Laboratory data

Task: give the experimental result for SiC (whisker, along whisker axis).
Answer: Young's modulus 480 GPa

Task: give the experimental result for Si (film, LPCVD polysilicon).
Answer: Young's modulus 162.8 GPa

Q: What Young's modulus has been measured for Cu (polycrystal, quasistatic, commercial heat-exchanger material, 300 K)?
A: 110 GPa.

Task: give the experimental result for Fe (α, along [111]).
Answer: Young's modulus 276 GPa